Experiment gives Na2SO4 (at 589 nm, thenardite, middle principal value, 298 K) a refractive index of 1.474. Experiment gives Si3N4 (amorphous, film, PECVD at 380 C) a refractive index of 2. Experiment gives BaAl2Si2O8 (at 589 nm, celsian, mean over optical directions) a refractive index of 1.59. Experiments find that SiC (at 589 nm, cubic, high purity, defect free, 300 K) has a refractive index of 2.6525. Experiments find that Ca5Si6O16(OH)2(H2O)2 (at 589 nm, riversideite, greatest principal value) has a refractive index of 1.605. Experiment gives SrZnF4 (at 589 nm) a refractive index of 1.455. Experiments find that Sr3(Ga(OH)6)2 (at 589 nm) has a refractive index of 1.625. Experiments find that LiIO3 (at 404.7 nm, in the basal plane, 298 K) has a refractive index of 1.9443. Experiment gives Sr0.6Ba0.4Nb2O6 (at 514 nm, along c) a refractive index of 2.337. Experiment gives Ca2SiB5O9(OH)5 (at 589 nm, howlite, Nova Scotia specimen, greatest principal value) a refractive index of 1.605. Experiment gives NH4HS (at 589.6 nm, single value for anisotropic crystal) a refractive index of 1.74. Experiments find that SiC (at 4000 nm, CVD material, 298 K) has a refractive index of 2.489. Experiments find that K0.36(NH4)0.64Al(SO4)2(H2O)12 (at 656 nm, alum, relative to air, 287 to 290 K) has a refractive index of 1.4563. Experiment gives ZnTe (at 840 nm, 298 K) a refractive index of 2.83. Experiments find that Cr (at 248 nm) has a refractive index of 0.85. Experiments find that Ca2(PO4)Cl (at 589 nm, chlor-spodiosite, middle principal value) has a refractive index of 1.665.